| Compound | Energy gap (eV) |
|---|---|
| xenon | 9.3 |
| Y2FeC4 | 0 |